Reported measurements

## PtSi (MnP type)
Measured results
melting point: 1229 °C

## Rb2TiCl4
Measured results
melting point: 732 °C

## Ho2O3
Measured results
melting point: 2360 °C

## La2Sn3
Measured results
melting point: 1188 °C

## Na2CO3
Measured results
melting point: 857 °C

## Cd4SiS6 (incongruent)
Measured results
melting point: 1235 °C

## CaS (cubic)
Measured results
melting point: 2524 °C

## Ta3Si (incongruent (peritectic))
Measured results
melting point: 2340 °C

## ScN
Measured results
melting point: 2600 °C

## Sc2O3
Measured results
melting point: 2480 °C

## NaBO2(H2O)4 (monoclinic)
Measured results
melting point: 57 °C

## Mn3O4 (in air)
Measured results
melting point: 1564 °C

## MnSiO3 (rhodonite)
Measured results
melting point: 1325 °C

## Y2O3 (Ia-3)
Measured results
melting point: 2430 °C

## Al2I6
Measured results
melting point: 190.9 °C

## CsMgF3
Measured results
melting point: 739 °C

## Ag1.75InSb5.75Se11 (monoclinic, congruent)
Measured results
melting point: 581 °C

## Gd3Sc2Ga3O12 (Nd-doped laser crystal)
Measured results
melting point: 1850 °C

## FeCl2
Measured results
melting point: 677 °C

## CaBr2(H2O)6
Measured results
melting point: 38.2 °C

## PbSe (rock salt)
Measured results
melting point: 1080 °C

## MgS
Measured results
melting point: 2226 °C

## H2SO4(H2O)6 (incongruent)
Measured results
melting point: -53.73 °C

## TbCl3(H2O)6
Measured results
melting point: 153 °C

## P2O3 (monoclinic)
Measured results
melting point: 23.8 °C

## NaMn2Cl5 (incongruent)
Measured results
melting point: 441 °C

## Sb (approximate)
Measured results
melting point: 630 °C

## BaHCl (P4/nmm, PbFCl type)
Measured results
melting point: 850 °C

## Pt3Ge2 (incongruent, peritectic)
Measured results
melting point: 820 °C

## PuS (cubic)
Measured results
melting point: 2350 °C

## LuB6 (Pm-3m, cubic, CsCl type)
Measured results
melting point: 2170 °C

## H2S (I, at 173.9 mm Hg)
Measured results
melting point: -85.53 °C